Values from experiment

- BeO (ceramic): Vickers hardness (measured) 11.4 GPa
- SiC (ceramic, commercial sintered ceramic, HV 0.2): Vickers hardness (measured) 24.22 GPa
- Co (polycrystal, annealed, 99.65% Co, 294 K): Vickers hardness (measured) 1.25 GPa
- Al2O3 (ceramic, 100 N load, approximate): Vickers hardness (measured) 18.1 GPa
- Cr2AlC (polycrystal, 211 MAX phase, load 500 N, grain size 35 um): Vickers hardness (measured) 3.5 GPa
- TiC (ceramic, 99.9% dense, spark plasma sintered): Vickers hardness (measured) 30.3 GPa
- Nb4AlC3 (polycrystal, 413 MAX phase, 200 N load, 50 um grains): Vickers hardness (measured) 2.6 GPa
- SiC (ceramic): Vickers hardness (measured) 28 GPa
- Al6Si2O13 (mullite, fully dense, 298 K): Vickers hardness (measured) 15 GPa
- CaCO3 (R-3c, calcite, microhardness): Vickers hardness (measured) 1.1 GPa
- HfC (Fm-3m, B1 NaCl): Vickers hardness (measured) 26.1 GPa
- Ti2AlC: Vickers hardness (measured) 4.5 GPa